Experimental results

compound & method & superconducting temperature [K] \\
\hline
YBa2Cu3O7 (orthorhombic oxygen-deficient perovskite) & experiment & 92 \\
Li0.9Mo6O17 (bronze) & experiment & 1.9 \\
K2Mo15Se19 (rhombohedral In2Mo15Se19 type) & experiment & 2.45 \\
Nb67Hf11Ti11Zr11 (Im-3m, film, bcc, 600 nm thick) & experiment & 6.63 \\
Dy1.2Mo6S8 (upper end (onset) of transition range, zero pressure) & experiment & 1.99 \\
Mo80N20 (amorphous, film, sputtered or evaporated) & experiment & 8.3 \\
Ti0.6Nb0.4 & experiment & 8.7 \\
NbN (Fm-3m, B1) & experiment & 16.1 \\